Experimental results

formula, source, refractive index
"BaPd(OH)4(H2O) (orthorhombic, middle principal value)", lab-measured, 1.698
"CaCO3 (Pnma, at 589 nm, aragonite, vibration parallel to a, middle principal value)", lab-measured, 1.682
"PbO (average index, visible light)", lab-measured, 2.61
"Cu2AsO4(OH) (at 589 nm, olivenite, biaxial crystal)", lab-measured, 1.81
"Mg2Al2SiO5(OH)4 (at 589 nm, amesite, greatest principal value)", lab-measured, 1.612
"CuSiF6(H2O)6 (R-3, at 589 nm, trigonal, in the basal plane)", lab-measured, 1.4092
"Al2TiO5 (at 589 nm, orthorhombic, greatest principal value)", lab-measured, 2.04
"SiO2 (mid-visible, 500-550 nm, bulk)", lab-measured, 1.46